Experimental results

Measurements on MgAl2O4 yield a refractive index of 1.72.
Measurements on NaCl (Fm-3m, at 404.7 nm, rock salt, 291 K) yield a refractive index of 1.5665.
By experiment, one obtains for RbAlSiO4 (at 589 nm, hexagonal, nepheline type, in the basal plane) a refractive index of 1.53.
By experiment, one obtains for SrTiO3 (at 656.3 nm) a refractive index of 2.3729.
By experiment, one obtains for HIO3 (at 1200 nm, α, greatest principal value) a refractive index of 1.9436.
Measurements on CsSi2AlO6 (at 589 nm) yield a refractive index of 1.523.
Measurements on K(UO2)(AsO4)(H2O)4 (at 589 nm, abernathyite, along c) yield a refractive index of 1.57.
Measurements on Li2Na4Fe2Si12O30 (at 589 nm, emeleusite, least principal value) yield a refractive index of 1.596.
Measurements on HfO2 (film, at 2500 nm, indicative, varies with preparation) yield a refractive index of 1.971.
Measurements on PbGeO3 (mean index) yield a refractive index of 2.042.
By experiment, one obtains for MgF2 (P42/mnm, at 589.56 nm, rutile, along c) a refractive index of 1.388.
By experiment, one obtains for LiGaO2 (at 620 nm, orthorhombic, along a) a refractive index of 1.7617.
By experiment, one obtains for GaAs a refractive index of 3.34.
By experiment, one obtains for LiNbO3 (trigonal (3m), along c) a refractive index of 2.21.
Measurements on MgSeO4(H2O)6 (at 589 nm, middle principal value) yield a refractive index of 1.4892.
Measurements on NaAlSi2O6 (C2/c, at 589 nm, jadeite, natural, Na 0.83 per formula, least principal value) yield a refractive index of 1.658.
Measurements on K2Mg2(SO4)3 (at 589 nm, langbeinite) yield a refractive index of 1.5329.
By experiment, one obtains for Al2F2SiO4 (at 589 nm, greatest principal value) a refractive index of 1.638.
Measurements on Ca3Ti2O7 (at 589 nm, greatest principal value) yield a refractive index of 2.22.
Measurements on Na2S2O6(H2O)2 (at 589 nm, greatest principal value) yield a refractive index of 1.5185.
Measurements on CrCl3 (at 589 nm) yield a refractive index of 2.
By experiment, one obtains for AgCl (high-frequency electronic limit, n infinity) a refractive index of 2.002.
By experiment, one obtains for (UO2)(MoO4)(H2O)4 (at 589 nm, umohoite, greatest principal value) a refractive index of 1.915.
Measurements on SnO2 (P42/mnm, at 589 nm, cassiterite, yellow light, in the basal plane) yield a refractive index of 1.9923.
Measurements on NaB5O8(H2O)5 (at 589 nm, sborgite, greatest principal value) yield a refractive index of 1.507.
By experiment, one obtains for Nb (at 561 nm, bulk sample) a refractive index of 2.57.
Measurements on BaTiO3 (at 589 nm, listed as isotropic) yield a refractive index of 2.34.
By experiment, one obtains for PbS (at 589 nm, galena, cleavage surface) a refractive index of 4.3.
By experiment, one obtains for TeO2 (at 632.8 nm, paratellurite, in the basal plane, 298 K) a refractive index of 2.2585.
Measurements on Pb3U8O27(H2O)10 (Pban, at 589 nm, masuyite, middle principal value) yield a refractive index of 1.895.
By experiment, one obtains for KFe(SO4)2(H2O)12 (at 589 nm, alum, 280 to 284 K) a refractive index of 1.4817.
By experiment, one obtains for LiNbO3 (at 4000 nm, grown from stoichiometric melt, Li/Nb about 1.0, in the basal plane, 293 K) a refractive index of 2.1155.